Measured properties

B(OH)3 (at 589 nm, sassolite, least principal value) by measurement -> refractive index 1.34
BeAl2O4 (at 700 nm, alexandrite, Cr-doped, along b) by measurement -> refractive index 1.7436
BaSi2O5 (at 589 nm, sanbornite, greatest principal value) by measurement -> refractive index 1.625
CaBe2(PO4)2 (P21/c, at 589 nm, hurlbutite, least principal value) by measurement -> refractive index 1.595
Al(H3O)(UO2)(PO4)(OH)3(H2O)3 (at 589 nm, ranunculite, biaxial crystal) by measurement -> refractive index 1.664
NaPO3 (at 589 nm, least principal value) by measurement -> refractive index 1.473
Si3N4 (amorphous, film, at 1550 nm) by measurement -> refractive index 1.87
K2V4Al2Si6O20(OH)4 (at 589 nm, roscoelite, anisotropic crystal) by measurement -> refractive index 1.69